Values from experiment

By experiment, one obtains for Al (film, 190 Å getter-sputtered film, deposited at -195 C) a superconducting temperature of 1.9 K.
Measurements on ThSi2 (β) yield a superconducting temperature of 2.41 K.
Measurements on LiFeAs (P4/nmm, tetragonal) yield a superconducting temperature of 18 K.
Measurements on KTl1.5C8 (stage-two) yield a superconducting temperature of 2.45 K.